Values from experiment

formula & method & static permittivity \\
\hline
NaCl (average low-frequency value, 298 K) & experiment & 5.9 \\
GaAs (high resistivity, typical value) & experiment & 12.9 \\
SiO2 (α-quartz, along c) & experiment & 4.637 \\
Pb0.5Ca0.5Fe0.25Nb0.25Ti0.5O3 (ceramic, at 2.3 GHz) & experiment & 232.1 \\